Measured properties

- AgGaS2 (I-42d, chalcopyrite): band gap (lab-measured) 2.75 eV
- Ga2PbGeSe6 (orthorhombic): band gap (lab-measured) 1.96 eV
- PbTe (298 K): band gap (lab-measured) 0.3 eV
- ZnS (F-43m, sphalerite): band gap (lab-measured) 3.6 eV